formula, source, melting point [°C]
Pt0.848Ir0.152 (solidus), experimental, 1787
"Dy3Al (β, congruent)", experimental, 975
Mo2Zr, experimental, 1822
V (cubic), experimental, 1910
Mg2SiO4, experimental, 1890
Cu2S (α), experimental, 1130
In (IPTS-68 scale), experimental, 156.63
"As2O3 (P21/c, monoclinic)", experimental, 315
WCl5, experimental, 242
Tl4PbS3 (incongruent), experimental, 452
UBe13, experimental, 2000
Y2Si2O7, experimental, 1777
Ru2B3 (congruent), experimental, 1550
CsNO3, experimental, 417
CaTiO3, experimental, 1960
"GaP (under dissociation pressure, 15-35 atm)", experimental, 1470